Experimental results

composition	magnetic order (experimental)
Fe2O3 (hematite, canted, weak ferromagnetism)	antiferromagnetic
Mn (Fm-3m, γ)	antiferromagnetic
URh2Si2 (collinear + - + - type)	antiferromagnetic
NiO (cubic structure)	antiferromagnetic
EuSe (Fm-3m, NaCl type, AF II below 1.8 K; ferrimagnetic phase below 2.8 K; metamagnetic)	antiferromagnetic
Fe3Al (ordered compound)	ferromagnetic
Y0.999Gd0.001Ba2Cu3O6.02 (powder)	antiferromagnetic
CaFeSi2O6 (pyroxene (hedenbergite))	antiferromagnetic
LaMnO3 (R-3c, rhombohedral)	ferromagnetic
HoMnO3 (E-type)	antiferromagnetic
Fe2O3 (α, hematite)	antiferromagnetic
MnAl (P4/mmm, film, L1_0)	ferromagnetic